Experimental results

formula	density (experimental) [g/cm³]
SnF2 (monoclinic, 293 K)	4.875
Al2O3 (ceramic, α, >99.7% pure, grain size 3.6 um)	3.98
Cr2O3 (R-3c, corundum type)	5.26
Ba3Zn2Fe24O41 (Z-type, X-ray density)	5.37
CaTiO3 (perovskite, 293 K)	4.03
MgAl2(PO4)2(OH)2 (lazulite, natural gem material)	3.09
Na8UW10O36(H2O)30 (C2/c)	3.42
CaZn (Cmcm, CrB type, X-ray density)	3.23
K42Al42Si76O236(H2O)107 (zeolite W)	2.18
Al(OH)3 (doyleite, measured specific gravity)	2.48
CdS (F-43m, hawleyite, calculated from X-ray lattice constant)	4.87
CaCO3 (calcite)	2.71
Fe0.2Ni0.8 (fcc, 298 K)	8.65
Nb (wrought)	8.57
K2S2O7 (298 K)	2.512
C (diamond II)	3.51